Fe2TiO5 (pseudobrookite, for Fe, 4.2 K) | measured | hyperfine field 45 T
BaFe12O19 (P63/mmc, polycrystal, magnetoplumbite, 2b bipyramidal site, for Fe, 298 K) | measured | hyperfine field 39.99 T
CoGa1.7Fe0.3O4 (Fd-3m, spinel, B site, mean, zero applied field, low temperature, for Fe) | measured | hyperfine field 51.6 T
Y2Fe14B (16k1 site, for Fe, 298 K) | measured | hyperfine field 28 T
Y2Fe14B (16k1 site, for Fe, 4.2 K) | measured | hyperfine field 32.5 T
Fe27Pd73 (ordered FePd3, fcc, ordered, for Fe, 4.2 K) | measured | hyperfine field 33.4 T
CuFeS2 (powder, chalcopyrite, major maximum of field distribution, 42 nm crystallites, for Fe, 110 K) | measured | hyperfine field 36.9 T
NpOs2 (for Np, 4.2 K) | measured | hyperfine field 76 T